Experimental results

[measured] Pd (fcc, adiabatic, approximate): bulk modulus = 189 GPa
[measured] ZnS (P63mc, wurtzite, adiabatic, 298 K): bulk modulus = 74 GPa
[measured] KI (from single-crystal elastic constants, 160 K): bulk modulus = 12.6 GPa
[measured] Ir (polycrystal, 298 K): bulk modulus = 370 GPa